Experimental results

Experiments find that BaSn(BO3)2 (R-3, ceramic, dolomite type, at 1 MHz) has a static permittivity of 8.5.
Experiments find that Pb0.89La0.11(Zr0.65Ti0.35)0.9725O3 (ceramic, at 10 kHz, 298 K) has a static permittivity of 4100.
Experiments find that H3BO3 (ceramic, microwave frequency, cold sintered, 97.7% dense) has a static permittivity of 2.84.
Experiments find that PbWO4 (ceramic, microwave frequency) has a static permittivity of 21.4.